compound	unit cell (experimental)
Cd4.5InSe3Te3 (F-43m, polycrystal, sphalerite)	a = 6.2 Å
LiNi0.5Ge1.5O4 (spinel)	a = 8.17 Å
Er1.83Fe6Ge4 (P63/mcm)	a = 5.085 Å, c = 7.851 Å
SiO2 (β-quartz)	a = 5.02 Å, c = 5.48 Å
DyCo1.2Ga0.8 (P63/mmc, MgZn2 type)	a = 5.227 Å, c = 8.463 Å
HgF2(H2O)2	a = 9.992 Å, b = 5.805 Å, c = 5.469 Å
ZrO2 (tetragonal, face-centred (fluorite-type) cell)	a = 5.094 Å, c = 5.177 Å
ZrO2 (tetragonal, intermediate-temperature phase)	a = 5.14 Å, c = 5.26 Å
SiO2 (P41212, α-cristobalite)	a = 4.96 Å, c = 6.94 Å
YVO4 (I41/amd, zircon)	a = 7.133 Å, c = 6.291 Å
Fe (α, bcc)	a = 2.867 Å
Ti0.90V0.10 (ω, metastable, formed by high-pressure soaking; overall alloy composition)	a = 4.594 Å, c = 2.813 Å
V3Fe5Si2 (I-43m, χ, α-Mn type)	a = 8.843 Å
KAlSiO4 (kalsilite, hexagonal)	a = 5.18 Å, c = 8.69 Å
Gd0.145Ta0.435W0.565O3 (orthorhombic perovskite)	a = 5.395 Å, b = 5.406 Å, c = 3.819 Å
Mg2TiO4 (Fd-3m, spinel, 298 K)	a = 8.44 Å
Mo (powder, 309 K)	a = 3.146 Å
CaAl2O4 (monoclinic)	b = 8.055 Å, c = 15.25 Å
CdF2 (cF12)	a = 5.39 Å
Pd3Te2 (Rh3Te2 type, Amam setting)	a = 7.9 Å, b = 12.687 Å, c = 3.858 Å
Sb2Se3 (D5_8)	a = 11.58 Å, b = 11.68 Å, c = 3.98 Å
LiAlO2 (R-3m, α)	a = 2.799 Å, c = 14.18 Å
Ba2Eu3F(SiO4)3 (P63/m, apatite)	a = 9.739 Å, c = 7.053 Å
CoAs3 (Im-3, skutterudite, 298 K)	a = 8.208 Å
CsInSiSnSe6	a = 10.498 Å, c = 9.525 Å
Na2Mn14O28(H2O)8	a = 8.41 Å, c = 10.1 Å
UGaOs (P63/mmc, MgZn2 type)	a = 5.398 Å, c = 8.485 Å
Sr2IrO4 (90 K)	a = 5.484 Å, c = 25.827 Å
ZnSiO3 (monoclinic)	a = 9.79 Å, b = 9.18 Å, c = 5.3 Å
PbO (P4/nmm, litharge)	a = 3.974 Å, c = 5.022 Å
Nb2C (hcp)	a = 3.127 Å, c = 4.972 Å
(NH4)3Ir(NO2)6	a = 10.73 Å